IrAs2 (direct, approximate, 300 K) by measurement -> optical gap 1.0 eV
Na0.855K0.045Ba0.1Nb0.9Ti0.1O3 (ceramic, direct-gap Tauc plot, UV-visible Tauc plot) by measurement -> optical gap 3.4 eV
Cu2O (film, 5 wt% Co-doped, SILAR-grown) by measurement -> optical gap 2.2 eV
VO2 (monoclinic, insulating low-temperature phase, UV reflectance and photoemission) by measurement -> optical gap 0.7 eV
FeSi2 (Cmce, film, β, indirect, epitaxial film on Si(111), optical absorption) by measurement -> optical gap 0.7 eV
BN (hexagonal, direct, 298 K) by measurement -> optical gap 5.8 eV
ZnO (P63mc, film, wurtzite, direct, Tauc plot) by measurement -> optical gap 3.4 eV
CaTiO3 (powder, perovskite, hydrothermally synthesised) by measurement -> optical gap 3.5 eV